Reported measurements

Researchers measured Fe2.75Cr0.25Al0.5Si0.5 (Fe with 7 Fe nearest neighbours (disorder component), for Fe, 298 K) and found that its hyperfine field is 24.35 T.
Researchers measured SmCo3FeB (2c site, for Fe, 298 K) and found that its hyperfine field is 17.29 T.
When Fe (Im-3m, film, α, sharp sextet, 18 nm thick laser-deposited film, for Fe) is measured, the hyperfine field is 33 T.
When Fe0.55Mn0.425Al0.025 (powder, fcc, mean of field distribution, disordered quenched alloy, nominal composition, for Fe, 298 K) is measured, the hyperfine field is 2.808 T.
When Fe2O3 (R-3c, powder, hematite, natural sample, for Fe, 110 K) is measured, the hyperfine field is 54.1 T.
When Sm2Fe17H2 (R-3m, polycrystal, Th2Zn17 type, average over sites, for Fe, 293 K) is measured, the hyperfine field is 26.5 T.
When Eu3Fe5O12 (garnet, octahedral a site, for Fe, 85 K) is measured, the hyperfine field is 54.4 T.
Researchers measured Fe2O3 (R-3c, hematite, natural hematite in weathered trachyte, for Fe, 293 K) and found that its hyperfine field is 50.9 T.